Measured properties

In the laboratory, C (graphite, enthalpy of atomization) shows a cohesive energy of 171 kcal/mol.
In the laboratory, Hg (solid, heat of sublimation) shows a cohesive energy of 15.3 kcal/mol.
According to lab measurements, U (standard enthalpy of sublimation at 298 K, 298.15 K) has a cohesive energy of 126.5 kcal/mol.
In the laboratory, Rb (heat of atomization) shows a cohesive energy of 19.6 kcal/mol.
According to lab measurements, Xe (solid, heat of atomization of the solid at its melting point) has a cohesive energy of 3.57 kcal/mol.
In the laboratory, Pt (heat of sublimation of the metal) shows a cohesive energy of 136 kcal/mol.
According to lab measurements, Pd (enthalpy of sublimation) has a cohesive energy of 94 kcal/mol.
According to lab measurements, W (enthalpy of atomisation at 298 K, 298.15 K) has a cohesive energy of 203.4 kcal/mol.
In the laboratory, Co (heat of atomization at 298 K, 298 K) shows a cohesive energy of 101.6 kcal/mol.
According to lab measurements, Ir (Fm-3m, fcc, atomization enthalpy at 298 K, 298 K) has a cohesive energy of 159 kcal/mol.
In the laboratory, Ag (enthalpy of formation of gaseous atoms at 298 K, 298 K) shows a cohesive energy of 68 kcal/mol.
According to lab measurements, Ti (heat of formation of monatomic gas) has a cohesive energy of 112.6 kcal/mol.
In the laboratory, Os (P63/mmc, hcp, enthalpy of atomization, 298 K) shows a cohesive energy of 187 kcal/mol.
According to lab measurements, AgBr (total bonding energy per mole of formula units) has a cohesive energy of 119 kcal/mol.
According to lab measurements, Yb (enthalpy of atomisation at 298 K, 298 K) has a cohesive energy of 36.35 kcal/mol.
According to lab measurements, SnO2 (atomization energy per formula unit) has a cohesive energy of 330 kcal/mol.